Values from experiment

In the laboratory, V3Si0.72Ga0.28 (Pm-3n, Cr3Si type, maximum in V3Si-V3Ga series, approximately 7 at.% Ga) shows a microindentation hardness of 1680 kgf/mm².
According to lab measurements, Fe3Mo3C (M6C, complex fcc, 50 g load) has a microindentation hardness of 1350 kgf/mm².
According to lab measurements, AsSe4 (amorphous) has a microindentation hardness of 87 kgf/mm².
According to lab measurements, C (Fd-3m, diamond) has a microindentation hardness of 10060 kgf/mm².
According to lab measurements, C (Fd-3m, diamond, 298 K) has a microindentation hardness of 8400 kgf/mm².
According to lab measurements, Bi0.466Sb0.534 (polycrystal, 10 g load, homogeneous grains, melt cooled at 10000 deg/min, 298 K) has a microindentation hardness of 104 kgf/mm².
In the laboratory, Mg2SiO4 (Pnma, forsterite) shows a microindentation hardness of 1200 kgf/mm².
According to lab measurements, Ti3O5 (anosovite) has a microindentation hardness of 1000 kgf/mm².
In the laboratory, LuB12 (UB12 type, 100 g load) shows a microindentation hardness of 2900 kgf/mm².
In the laboratory, VC (fcc, 50 gf load) shows a microindentation hardness of 2100 kgf/mm².
According to lab measurements, MoSi2 (tetragonal) has a microindentation hardness of 1260 kgf/mm².
In the laboratory, Ni shows a microindentation hardness of 180 kgf/mm².
According to lab measurements, TiSi (orthorhombic, 100 g load) has a microindentation hardness of 1050 kgf/mm².
In the laboratory, Cu (bulk value, large indentation depth) shows a microindentation hardness of 30 kgf/mm².
According to lab measurements, CuInSe2 (I-42d, polycrystal, chalcopyrite) has a microindentation hardness of 260 kgf/mm².
In the laboratory, MgO (Fm-3m, periclase) shows a microindentation hardness of 660 kgf/mm².